composition & method & saturation magnetisation [T] \\
\hline
MnFe2O4 (0 K) & experiment & 0.7 \\
Fe0.2Ni0.8 (fcc, 300 K) & experiment & 1 \\
Ni0.80Fe0.20 (Fm-3m, fcc (A1), 298 K) & experiment & 1 \\
In2O3 (film, Cr-doped film with oxygen vacancies, at 10 kOe, 298 K) & experiment & 0.049 \\
MnFe2O4 (Fd-3m, spinel, 0 K) & experiment & 0.7 \\
Fe4N (298 K) & experiment & 1.7 \\
Ni3Fe (Pm-3m, Cu3Au type, ordered, approximate) & experiment & 1.3 \\
Co (hcp) & experiment & 1.8 \\